## C (Fd-3m, diamond, along [111], 293 K)
Experimental results
Young's modulus: 1210 GPa

## SiC (ceramic, 298 K)
Experimental results
Young's modulus: 469.2 GPa

## W (1773 K)
Experimental results
Young's modulus: 333 GPa

## Gd
Experimental results
Young's modulus: 56 GPa

## S
Experimental results
Young's modulus: 19.5 GPa

## KI (from cubic elastic compliance, 1/s11, along [100])
Experimental results
Young's modulus: 26.2 GPa

## Fe (chemically pure)
Experimental results
Young's modulus: 210 GPa

## MoBe12 (ceramic, 1144 K)
Experimental results
Young's modulus: 103 GPa

## Mo2C (hexagonal)
Experimental results
Young's modulus: 530 GPa

## Ti (annealed)
Experimental results
Young's modulus: 116 GPa

## Dy (hcp)
Experimental results
Young's modulus: 63.2 GPa

## TiC
Experimental results
Young's modulus: 437 GPa

## BeO (ceramic, 98% BeO)
Experimental results
Young's modulus: 310 GPa

## Ni0.779Fe0.149Cu0.047Mo0.025 (polycrystal, annealed)
Experimental results
Young's modulus: 185 GPa

## Ca5(PO4)3OH (hydroxyapatite)
Experimental results
Young's modulus: 114 GPa

## Ti
Experimental results
Young's modulus: 108.5 GPa

## Mg (298 K)
Experimental results
Young's modulus: 44.1 GPa

## CaSO4 (anhydrite)
Experimental results
Young's modulus: 79 GPa

## LiNbO3 (1/s11 at constant field, perpendicular to poling axis, along a)
Experimental results
Young's modulus: 173 GPa

## ZrC (polycrystal, 298 K)
Experimental results
Young's modulus: 388 GPa

## V (polycrystal, annealed, commercial purity)
Experimental results
Young's modulus: 131 GPa

## Si (average over directions, assumed Poisson's ratio 0.20, 298 K)
Experimental results
Young's modulus: 188 GPa

## PbTiO3 (tetragonal, a domain, in-plane polarization, along a)
Experimental results
Young's modulus: 58.6 GPa

## Pt0.798Ir0.202 (298 K)
Experimental results
Young's modulus: 233.3 GPa

## H2O (polycrystal, ice, 269 K)
Experimental results
Young's modulus: 9.8 GPa

## Cu (polycrystal, hard-drawn)
Experimental results
Young's modulus: 122.98 GPa

## Ba(Mg0.33Ta0.67)O3 (ceramic, minor secondary phases present)
Experimental results
Young's modulus: 186 GPa

## Re (P63/mmc, hcp)
Experimental results
Young's modulus: 466 GPa

## W (fibre or wire, tensile)
Experimental results
Young's modulus: 400 GPa

## C (graphite, in the basal plane)
Experimental results
Young's modulus: 993 GPa

## SiC (α, particulate in melt-infiltrated SiC/SiC composite matrix)
Experimental results
Young's modulus: 405.9 GPa

## InP (along [011], 300 K)
Experimental results
Young's modulus: 91.7 GPa